Values from experiment

| compound | linear thermal expansion coefficient [10⁻⁶/K], experimental |
|---|---|
| Mo (83 to 1943 K) | 6.6 |
| Sn (Fd-3m, gray tin, approximate value, 300 K) | 5.5 |
| LaB6 (stoichiometric, 1273 K) | 8 |
| Mn3Cu0.6Si0.15Ge0.25N (antiperovskite, 90 to 190 K) | -16 |
| CoO (cubic, 193 to 1173 K) | 15 |
| Au0.059Pt0.941 (composition converted from wt%, 373 K) | 8 |
| Zn (along c, 293 K) | 64 |
| LaCo0.2Fe0.8O3 (oxygen-nonstoichiometric (3-delta), 373 to 773 K) | 13 |
| Cu (commercially pure wrought copper, C10100-C10300, 293 to 573 K) | 18 |
| ZrScW2PO12 (orthorhombic, along b, 303 to 873 K) | 1.4 |
| MoB2 (along a, 573 to 1173 K) | 7 |
| SiO2 (amorphous, vitreous, 298 to 1273 K) | 0.56 |